Table 2. Band-gap energy of some solids
Material	E_g (eV)
Pb₅Sb₈S₁₇	1.5
PbSe	0.27